{"formula": "Pb0.95Sn0.05 (polycrystal, for Ag, 423 to 573 K)", "source": "measured", "activation energy of diffusion [kJ/mol]": 60}
{"formula": "Al2O3 (polycrystal, for Pu, 1473 to 1723 K)", "source": "measured", "activation energy of diffusion [kJ/mol]": 594}
{"formula": "Ni (Fm-3m, fcc, self-diffusion, for Ni, 1173 to 1473 K)", "source": "measured", "activation energy of diffusion [kJ/mol]": 293}
{"formula": "TiO2 (P42/mnm, rutile, 3He, for He, in the basal plane)", "source": "measured", "activation energy of diffusion [kJ/mol]": 126}
{"formula": "Zr (α, chemical diffusion, 40-200 ppm H, for H, 548 to 973 K)", "source": "measured", "activation energy of diffusion [kJ/mol]": 44.8}
{"formula": "NiO (for S, 1273 to 1363 K)", "source": "measured", "activation energy of diffusion [kJ/mol]": 238.65}
{"formula": "Pt (for H)", "source": "measured", "activation energy of diffusion [kJ/mol]": 24.7}
{"formula": "Fe3Al2(SiO4)3 (almandine, for O, 1073 to 1273 K)", "source": "measured", "activation energy of diffusion [kJ/mol]": 301}